Experimental results

Q: What formation enthalpy has been measured for UBrCl3 (relative to gaseous Br2 or I2, inferred from tabulated entropies, 298 K)?
A: -241.6 kcal/mol.

Q: What formation enthalpy has been measured for CsH (298 K)?
A: -13.48 kcal/mol.

Q: What formation enthalpy has been measured for UN (Fm-3m, NaCl type, 298 K)?
A: -70.7 kcal/mol.

Q: What formation enthalpy has been measured for ZrO2 (monoclinic)?
A: -258.1 kcal/mol.

Q: What formation enthalpy has been measured for PbO (yellow, 298 K)?
A: -50.86 kcal/mol.

Task: give the experimental result for DyBr3 (298 K).
Answer: formation enthalpy -209 kcal/mol

Task: give the experimental result for TiO2 (tetragonal, 298 K).
Answer: formation enthalpy -219 kcal/mol

Q: What formation enthalpy has been measured for PbCO3 (298 K)?
A: -167.3 kcal/mol.

Task: give the experimental result for Nd2O3.
Answer: formation enthalpy -435.1 kcal/mol

Q: What formation enthalpy has been measured for PbO (red, tetragonal, 298 K)?
A: -52.44 kcal/mol.

Task: give the experimental result for TiCl2 (298 K).
Answer: formation enthalpy -123 kcal/mol

Q: What formation enthalpy has been measured for CdCO3 (298 K)?
A: -179.7 kcal/mol.

Q: What formation enthalpy has been measured for H3PO2?
A: -139.97 kcal/mol.

Task: give the experimental result for Mn(OH)3 (298 K).
Answer: formation enthalpy -212 kcal/mol

Task: give the experimental result for AuCu3 (298.15 K).
Answer: formation enthalpy -6.84 kcal/mol

Task: give the experimental result for GeI4 (298.15 K).
Answer: formation enthalpy -33.9 kcal/mol

Q: What formation enthalpy has been measured for MnO (manganosite, 298 K)?
A: -92 kcal/mol.

Task: give the experimental result for KNO2 (298 K).
Answer: formation enthalpy -88.5 kcal/mol

Task: give the experimental result for NiHg4.
Answer: formation enthalpy -2.4 kcal/mol

Task: give the experimental result for HAuCl4(H2O)3 (298 K).
Answer: formation enthalpy -279.2 kcal/mol

Q: What formation enthalpy has been measured for ZrCl2?
A: -124 kcal/mol.

Q: What formation enthalpy has been measured for PbSO4 (298 K)?
A: -216.2 kcal/mol.

Task: give the experimental result for Be3N2 (298 K).
Answer: formation enthalpy -135.7 kcal/mol

Q: What formation enthalpy has been measured for PH4Br (298 K)?
A: -30.5 kcal/mol.

Task: give the experimental result for NaHg2 (298 K).
Answer: formation enthalpy -18.2 kcal/mol

Q: What formation enthalpy has been measured for TiO2 (I41/amd, anatase, 298 K)?
A: -218.1 kcal/mol.

Task: give the experimental result for HgS (metacinnabar, black form).
Answer: formation enthalpy -12.8 kcal/mol

Q: What formation enthalpy has been measured for CaAl2Si2O8 (P-1, anorthite, 298.15 K)?
A: -1007.8 kcal/mol.

Q: What formation enthalpy has been measured for Sr(CN)2(H2O)4 (298 K)?
A: -335.2 kcal/mol.

Task: give the experimental result for PCl5.
Answer: formation enthalpy -106 kcal/mol

Task: give the experimental result for Be2O(OH)2 (precipitated).
Answer: formation enthalpy -366.2 kcal/mol

Q: What formation enthalpy has been measured for Ca2SiO4 (β, 298 K)?
A: -551.5 kcal/mol.